- Ce (polycrystal, γ, 298 K): resistivity (measured) 74 μΩ cm
- Zr (hcp): resistivity (measured) 42 μΩ cm
- Mo: resistivity (measured) 5.6 μΩ cm
- Cu (annealed, approximate value, 293 K): resistivity (measured) 1.7 μΩ cm
- Mo (bcc, 298 K): resistivity (measured) 5 μΩ cm
- Nd (ideal, residual resistivity subtracted, 250 K): resistivity (measured) 53 μΩ cm
- Au0.558Pd0.442 (polycrystal, 400 K): resistivity (measured) 20 μΩ cm
- W (1273 K): resistivity (measured) 35 μΩ cm
- Au (polycrystal, interconnect wire): resistivity (measured) 2.2 μΩ cm
- Tl2O3 (oxygen-deficient, Tl2O3-x, 300 K): resistivity (measured) 90 μΩ cm
- As (293 K): resistivity (measured) 29 μΩ cm
- AuAl (P21/m, monoclinic B31): resistivity (measured) 12 μΩ cm
- Cu (Fm-3m, fcc, 273 K): resistivity (measured) 1.6 μΩ cm
- Cd (hexagonal, in the basal plane, 273 K): resistivity (measured) 6.5 μΩ cm
- Au (electrical conductivity): resistivity (measured) 2.2 μΩ cm
- Pd0.511Ag0.336Au0.123Pt0.031: resistivity (measured) 38 μΩ cm
- Ti2AlN (MAX phase, residual resistivity ratio 8.5, 300 K): resistivity (measured) 25 μΩ cm
- Ag (1073 K): resistivity (measured) 7 μΩ cm
- Sn (77 K): resistivity (measured) 2.1 μΩ cm
- Ag0.497Pd0.503 (400 K): resistivity (measured) 32 μΩ cm
- Cu (pure, annealed, 293 K): resistivity (measured) 1.7 μΩ cm
- VN (conductivity, 298 K): resistivity (measured) 86 μΩ cm
- Pb (298 K): resistivity (measured) 19 μΩ cm
- Cu (bulk, 298 K): resistivity (measured) 1.7 μΩ cm
- Ta (film, β (tetragonal), typical value for sputter-deposited films): resistivity (measured) 170 μΩ cm
- Ta (corrected for thermal expansion, 1000 K): resistivity (measured) 44 μΩ cm
- SrCrO3 (Pm-3m, cubic perovskite, printed as conductivity, 298 K): resistivity (measured) 400 μΩ cm
- Mo (293 K): resistivity (measured) 5.3 μΩ cm
- Mo0.835W0.165 (probably heavily worked wire, 293 K): resistivity (measured) 8.3 μΩ cm
- Cu60Ti40 (amorphous, metallic glass, approximate value): resistivity (measured) 190 μΩ cm
- CoPdO2 (R-3m, delafossite, along c, 298 K): resistivity (measured) 2100 μΩ cm
- Li (393.65 K): resistivity (measured) 13 μΩ cm